{"formula": "Hf (residual resistivity subtracted, 150 K)", "source": "measured", "resistivity [μΩ cm]": 13.3}
{"formula": "U3Si (epsilon, body-centred tetragonal, unirradiated, 293 K)", "source": "measured", "resistivity [μΩ cm]": 56}
{"formula": "Pb (solid, just below melting point, 598 K)", "source": "measured", "resistivity [μΩ cm]": 50}
{"formula": "Cd (conductivity)", "source": "measured", "resistivity [μΩ cm]": 7.496}